Laboratory data

| compound | unit cell, experimental |
|---|---|
| Ca4Al6Si6O24CO3 (P4/m, meionite, synthetic) | a = 12.13 Å |
| LaMn2Si2 (I4/mmm, powder, ThCr2Si2 type) | a = 4.11 Å, c = 10.61 Å |
| UBr3(H2O)6 (monoclinic hexahydrate) | a = 10.06 Å, b = 6.83 Å, c = 8.29 Å |
| Pb3MgNb2O9 (Pm-3m, cubic perovskite, simple perovskite cell with one ABO3 unit) | a = 4.04 Å |
| HfC0.972 (carbon-rich limit of homogeneity range) | a = 4.64 Å |
| La2GeS5 (monoclinic) | c = 12.7 Å |
| CaNiBP2O7(OH)3 (monoclinic) | a = 10.25 Å, b = 8.34 Å, c = 9.18 Å |
| Cu0.65In1.75Ga1.4S5 (P63mc, CIGS5, Zn2In2S5 type IIa) | a = 3.79 Å, c = 30.66 Å |